Sr3Al2O6 and Al4SiO8 have bandgaps of 6.3 and 7.7 eV, respectively.

The bandgap of KTiNbO5 is around 3.6 eV.

CuWO4 is a semiconductor whose bandgap is 2.3 eV.